- Ga2O3 (C2/m, film, 1.4e+19 carriers per cm³, β, n-type doped, grown by PAMBE at 600 °C): electron mobility (experimental) 66 cm²/(V s)
- Al (Hall mobility, conductivity times Hall constant, Hall): electron mobility (experimental) 15 cm²/(V s)
- Ga0.47In0.53As (film, LPE layer, n = 2e15 cm-3 at 300 K, 77 K): electron mobility (experimental) 70000 cm²/(V s)
- AlAs0.16Sb0.84 (film, 3.2e+17 carriers per cm³, n-type, Te-doped, MBE, Hall, 300 K): electron mobility (experimental) 144 cm²/(V s)
- ZnO (film, 5.1e+19 carriers per cm³, Ga-doped, N-implanted 2e16 cm-2, annealed in O2 at 550 C, Hall, 298 K): electron mobility (experimental) 21 cm²/(V s)
- CdSnAs2 (I-42d, chalcopyrite, 300 K): electron mobility (experimental) 11000 cm²/(V s)
- InN (film, 8.8e+18 carriers per cm³, n-type, MOMBE-grown, Hall): electron mobility (experimental) 500 cm²/(V s)
- InSb (maximum value, uncompensated, donors up to 1e16 cm-3, 298 K): electron mobility (experimental) 77000 cm²/(V s)